## Fe5Zn21 (F-43m, Γ1, site B, approximate, for Fe, 298 K)
Measured results
quadrupole splitting: 0.56 mm/s

## Pd79Fe1Si20 (amorphous, for Fe)
Measured results
quadrupole splitting: 0.33 mm/s

## FeNb2O6 (Fe2+, in annealed multiphase sample, for Fe, 298 K)
Measured results
quadrupole splitting: 1.532 mm/s

## FeSO4 (for Fe, 298 K)
Measured results
quadrupole splitting: 2.726 mm/s

## FeMnO3 (bixbyite, main doublet of two, natural soil nodule, for Fe, 298 K)
Measured results
quadrupole splitting: 1.1 mm/s

## Fe3O4 (powder, magnetite, spinel, A site, magnetic sextet, prepared from ferrous sulfate, for Fe)
Measured results
quadrupole splitting: 0.02 mm/s

## Na0.26Ca0.74Al1.74Si2.26O8 (plagioclase, trace Fe2+, sample heated at 1000 C, for Fe, 295 K)
Measured results
quadrupole splitting: 2.12 mm/s

## SnICl (for Sn, 80 K)
Measured results
quadrupole splitting: 0.55 mm/s

## Cs3Fe(CN)6 (for Fe, 80 K)
Measured results
quadrupole splitting: 0.47 mm/s

## FeF3 (R-3c, rhombohedral, paramagnetic range, for Fe)
Measured results
quadrupole splitting: 0.05 mm/s

## Fe3(PO4)2(H2O)8 (vivianite, Fe3+ at M2; third natural sample, partly oxidised, for Fe, 298 K)
Measured results
quadrupole splitting: 0.65 mm/s

## Ca3Fe2(SiO4)3 (andradite, octahedral site, for Fe, 298 K)
Measured results
quadrupole splitting: 0.57 mm/s

## Li7Sn2 (4h site, for Sn, 298 K)
Measured results
quadrupole splitting: 1.33 mm/s

## (Ca0.98Na0.03)(Mg0.68Al0.16Fe0.10Ti0.04)(Si1.77Al0.23)O6 (C2/c, powder, diopside, Fe3+, average of distribution, for Fe, 470 K)
Measured results
quadrupole splitting: 0.94 mm/s

## (Mg0.93Fe0.07)3Si2O5(OH)4 (chrysotile, octahedral Fe3+, 32% of area, for Fe, 298 K)
Measured results
quadrupole splitting: 0.3 mm/s

## CaLaBaCu2.91Fe0.09O7 (P4/mmm, doublet A, Fe at Cu(1) chain site, fourfold oxygen coordination, for Fe, 298 K)
Measured results
quadrupole splitting: 1.69 mm/s

## Fe2N (ε, for Fe)
Measured results
quadrupole splitting: 0.27 mm/s

## Y(SrBa)Cu2.49Fe0.01(BO3)0.50O5.50 (P4/mmm, polycrystal, species I, Fe with B near neighbour, for Fe, 298 K)
Measured results
quadrupole splitting: 1.55 mm/s

## SnO2 (film, surface phase on annealed SnWO4 film, for Sn, 298 K)
Measured results
quadrupole splitting: 0.52 mm/s

## EuCu2Si2 (given as eqQ of the 7/2 state, ambient pressure, for Eu, 300 K)
Measured results
quadrupole splitting: 0.55 mm/s

## Ag3Fe(CN)6 (for Fe, 298 K)
Measured results
quadrupole splitting: 0.767 mm/s

## KFe3FeSi3O10(OH)2 (ferriannite, Fe2+ at M1 site, for Fe, 298 K)
Measured results
quadrupole splitting: 2.16 mm/s

## CeFe4Sb12 (filled skutterudite, for Fe)
Measured results
quadrupole splitting: 0.406 mm/s

## Fe2O3 (hematite, magnetically split spectrum, for Fe, 298 K)
Measured results
quadrupole splitting: 0.24 mm/s

## FeOOH (goethite, for Fe, 4.2 K)
Measured results
quadrupole splitting: 0.251 mm/s

## GdFe4B4 (R1+eFe4B4 tetragonal (eta phase), approximate formula, slight rare-earth excess, for Fe, 300 K)
Measured results
quadrupole splitting: 0.556 mm/s

## Sr0.7Nd0.3Fe9.7Co0.3O19 (P63/mmc, powder, magnetoplumbite, 2b site, nominal Fe-deficient composition, for Fe, 298 K)
Measured results
quadrupole splitting: 2.21 mm/s

## FeCrO3 (α (haematite), doublet, for Fe, 300 K)
Measured results
quadrupole splitting: 0.36 mm/s

## Te (Te as source, at liquid nitrogen temperature, for Te, 77 K)
Measured results
quadrupole splitting: 7.25 mm/s

## Ru(NH3)5(N2)Br2 (half e2qQ of the excited state, for Ru, 4.2 K)
Measured results
quadrupole splitting: 0.26 mm/s

## Na6Sn2S3Se4 (for Sn, 77 K)
Measured results
quadrupole splitting: 0.71 mm/s

## FeO(OH) (lepidocrocite, for Fe, 298 K)
Measured results
quadrupole splitting: 0.53 mm/s